Reported measurements

## Tl (P63/mmc, hcp, 298 K)
Measured results
heat capacity: 26.5 J/(mol K)

## NaCl (298 K)
Measured results
heat capacity: 51.5 J/(mol K)

## Mg2Al4Si5O18 (cordierite)
Measured results
heat capacity: 460 J/(mol K)

## Pb (mean over 20-100 C, 293 to 373 K)
Measured results
heat capacity: 26.9 J/(mol K)

## Mo (293 K)
Measured results
heat capacity: 24.3 J/(mol K)

## TaC0.84 (Fm-3m, B1, disordered carbon vacancies, 300 K)
Measured results
heat capacity: 34.91 J/(mol K)

## Mo (Im-3m, bcc, 298.15 K)
Measured results
heat capacity: 24.06 J/(mol K)

## MgO (periclase, 300 K)
Measured results
heat capacity: 37.44 J/(mol K)